Experimental results

composition, source, melting point [K]
Sc2O3, experimental, 2678
SiH2Cl2, experimental, 151.2
CsOH (β), experimental, 619
Re (hcp), experimental, 3450
Rb2S, experimental, 698
NOF3 (solid), experimental, 112
PbBr2, experimental, 643.2
CsAu, experimental, 863
"CaAl4O7 (monoclinic, incongruent, approximate)", experimental, 2035
Na2B4O7 (anhydrous borax), experimental, 1014
H2 (solid), experimental, 13.76
"ThO2 (Fm-3m, fluorite)", experimental, 3570
"ZnGeAs2 (I-42d, chalcopyrite)", experimental, 1150
VO2 (β), experimental, 1818
Al11La3, experimental, 1513
Re, experimental, 3454